Reported measurements

| compound | Grüneisen parameter, measured |
|---|---|
| Co (from expansion, compressibility and heat capacity, 298 K) | 1.87 |
| KTaO3 (cubic perovskite, 298 K) | 1.4 |
| PbTe (approximate value) | 2 |
| NaCl (from measured bulk modulus, expansion and heat capacity, 766 K) | 1.652 |